Values from experiment

| composition | refractive index, experimental |
|---|---|
| Ag (film, at 250 nm) | 1.3 |
| Ca2SiO4 (at 589 nm, I, monoclinic, greatest principal value) | 1.7 |